composition	nanoindentation hardness (lab-measured) [GPa]
Al0.34Cr0.22Nb0.11Si0.11Ti0.22N (Fm-3m, film, NaCl type fcc, deposited at -100 V bias)	36
Al2O3 (at 2 mN load, 298 K)	25
SiO2 (amorphous, fused quartz)	8.3
Al6.8Cr6.8Mo6.8Ti6.8Zr6.8N66 (Fm-3m, film, NaCl type fcc)	20
Au (film, 500 nm film on Si, grain size 39 nm, pile-up corrected, average for depth/thickness above 0.2)	1.5
Ta2O5 (amorphous, film, 70 nm film on Si, 10 nm depth)	8.2
TaN (film, magnetron sputtered coating on stainless steel)	10
Bi2Te2.7Se0.3 (polycrystal, ball-milled and hot-pressed)	1.2
C (film, approximate, sputtered at 6 mtorr Ar, 0.11 um thick on Si)	25
C0.60H0.40 (amorphous, film, cathode-mounted plasma-deposited a-C:H)	5.3
NbN (film, mixed fcc and hcp NbN phases, 298 K)	29
Si3N4 (amorphous, film, approximate typical reported value)	15
SiO2 (amorphous)	9.3
TiN (film, peak effective value at 209 nm depth, 735 nm film on silicon)	21
C (diamond, industrial diamond, 200 mN load, nearly elastic contact)	108
Ta (polycrystal, electropolished, contact depth above 150 nm, 298 K)	2
Ta (film, α)	10
Bi2Te3 (film, 200 nm class PLD film, grown at 2.0e-5 Torr He, 11 nm grains)	2.9
ZnS	3.3
SiO2 (amorphous, fused silica)	9.5